Measured properties

Researchers measured Pt (1273 K) and found that its shear modulus is 46.2 GPa.

When KI (Hill average of single-crystal elastic constants, 298 K) is measured, the shear modulus is 5.9 GPa.

Researchers measured TiO2 (P42/mnm, rutile, Hill average from single-crystal constants, 298 K) and found that its shear modulus is 112.04 GPa.

Researchers measured Ag and found that its shear modulus is 29.7 GPa.

Researchers measured W (Im-3m, bcc) and found that its shear modulus is 151 GPa.

Researchers measured Pt (polycrystal) and found that its shear modulus is 64 GPa.

Researchers measured Mg2SiO4 (β-phase, Voigt-Reuss-Hill average, 298 K) and found that its shear modulus is 114 GPa.

When MgSiO3 (enstatite) is measured, the shear modulus is 75.4 GPa.

When Ti (P63/mmc, polycrystal, α, hcp, texture-free, at the β transus, 1155 K) is measured, the shear modulus is 20 GPa.

Researchers measured Pd and found that its shear modulus is 44 GPa.

Researchers measured Pt0.546Ni0.454 (Pt-20 wt% Ni) and found that its shear modulus is 73 GPa.

Researchers measured MgSiO3 (perovskite) and found that its shear modulus is 184.2 GPa.